{"formula": "Mo (bcc, 293 K)", "source": "experimental", "density [g/cm³]": 10}
{"formula": "AuCuTe4 (kostovite)", "source": "experimental", "density [g/cm³]": 8.4}
{"formula": "FeCr2O4 (chromite, spinel, natural mineral, usually contains some Mg and Al)", "source": "experimental", "density [g/cm³]": 5.1}
{"formula": "Bi2Te3 (R-3m, tetradymite, 293 K)", "source": "experimental", "density [g/cm³]": 7.8}